ThGa2 is a metal (E_g = 0 eV). ThRh3 is a metal, with no band gap. For PdTh2, the band gap is zero. Ir5Th has no band gap: it is a metal.